Experimental results

| composition | melting point [°C], experimental |
|---|---|
| H6TeO6 (approximate, mixed monoclinic and cubic forms) | 136 |
| Ge | 940 |
| As4S4 (monoclinic) | 320 |
| Pb9As4S15 (jordanite, incongruent) | 549 |
| YRe2 (P63/mmc, MgZn2 type, incongruent, peritectic) | 2520 |
| In | 155 |
| HClO4(H2O)5.5 (solid) | -41 |
| CoB | 1460 |
| CoAs3 (cubic) | 942 |
| Na6Si2O7 | 1120 |
| Pd2Al (approximate) | 1430 |
| TiP (dissociates above 1400 C) | 1990 |
| Cr2O3 | 2300 |
| AgCl (rock salt) | 456 |
| Rb (bcc) | 39 |
| PF3 (triple point) | -152 |